Values from experiment

composition, source, bond length [Å]
"InLiTe2 (I-42d, chalcopyrite, for In-Te)", measured, 2.77
"BiF3 (YF3 type, single value for 8-fold coordination, for Bi-F)", measured, 2.38
"VOSO4(H2O)6 (short vanadyl V=O bond, for V-O)", measured, 1.586
"AsCl5 (equatorial bond, one of two lengths, for As-Cl)", measured, 2.106
"Pr (P63/mmc, double hcp, shorter of two near-neighbour distances, for Pr-Pr, 298 K)", measured, 3.64
"Ti3SiC2 (312 MAX phase, for Ti-Si)", measured, 2.681
"FeNiN (P4/mmm, for Ni-N)", measured, 1.86
"Ta6S (C2/c, shortest Ta-Ta distance, for Ta-Ta)", measured, 2.644
S(SCN)2 (for C-S), measured, 1.69
"Co2Ge4Tb3 (C2/m, for Tb-Ge)", measured, 2.975
"MgF2 (mean metal-anion distance, for Mg-F)", measured, 1.992
"CrO2 (4 longer bonds of CrO6 octahedron, for Cr-O)", measured, 1.92
"AlF3 (rhombohedral, mean, for Al-F)", measured, 1.8
"TiCr2 (γ1, cubic low-temperature form, for Ti-Cr)", measured, 2.88
ZnTe (for Zn-Te), measured, 2.63
"Zn3(BO3)2 (C2/c, monoclinic, Zn(3)-O(5), for Zn-O)", measured, 1.967